Task: give the experimental result for Cd0.22Hg0.78Te (film, 8.5e+16 carriers per cm³, p-type, vacancy-doped by annealing, MBE layer, Hall, 77 K).
Answer: hole mobility 260 cm²/(V s)